Values from experiment

Task: give the experimental result for Sn19.3Cu2.7Zn2P20.9I8 (Pm-3n, type-I clathrate).
Answer: unit cell a = 10.89 Å

Task: give the experimental result for Mn2Ru0.33Ga (film, L2_1, cubic, out-of-plane parameter, film on MgO (001)).
Answer: unit cell a = 5.98 Å

Task: give the experimental result for Ba2SiO4 (β-K2SO4 type).
Answer: unit cell a = 7.51 Å, b = 5.77 Å, c = 10.22 Å

Task: give the experimental result for Th3Si2 (tetragonal).
Answer: unit cell a = 7.83 Å, c = 4.15 Å